Reported measurements

In (tetragonal, adiabatic, 298 K) by measurement -> elastic constant C33 45.2 GPa
Zn (P63/mmc, hcp, 77 K) by measurement -> elastic constant C33 67.66 GPa
SiO2 (quartz, adiabatic, 298 K) by measurement -> elastic constant C33 108 GPa
H2O (hexagonal ice, 270 K) by measurement -> elastic constant C33 14.7 GPa